Measured properties

[experimental] Pb0.257Tl0.743 (for Pb, 480 to 504 K): activation energy of diffusion = 112.3 kJ/mol
[experimental] Ti (Im-3m, β, listed as inter-diffusion, for Fe, 1242 to 1918 K): activation energy of diffusion = 132.3 kJ/mol
[experimental] Ti0.913Fe0.087 (for Fe, 1123 to 1523 K): activation energy of diffusion = 203.5 kJ/mol
[experimental] Pt (fcc, for H): activation energy of diffusion = 24.7 kJ/mol